Reported measurements

GdBa2Cu3O7 (orthorhombic YBa2Cu3O7 type, resistive midpoint, oxygen content 7-y) | lab-measured | superconducting temperature 93.8 K
La1.6Sr0.4CaCu2O6 (maximum Tc, about 0.2 holes per Cu, synthesized under 20 atm oxygen) | lab-measured | superconducting temperature 60 K
Ir0.5Te0.5 (approximate) | lab-measured | superconducting temperature 3 K
LaBiPt | lab-measured | superconducting temperature 0.9 K
La1.93Sr0.07CuO4 (oxygen-deficient) | lab-measured | superconducting temperature 13.5 K
Gd1.2Mo6Se8 (Chevrel) | lab-measured | superconducting temperature 5.6 K
Pd5Te | lab-measured | superconducting temperature 0.4 K
Nb3Sn (Pm-3n, A15, annealed at 1200 C) | lab-measured | superconducting temperature 18.5 K
MgB2 (polycrystal, hot shock wave synthesized, maximal value) | lab-measured | superconducting temperature 38.5 K
Pb0.55Bi0.45 (metastable intermediate phase, transformation at 85 K) | lab-measured | superconducting temperature 7.7 K
Nb3Si (Pm-3n, A15, crystalline) | lab-measured | superconducting temperature 18 K
Re2Y | lab-measured | superconducting temperature 1.83 K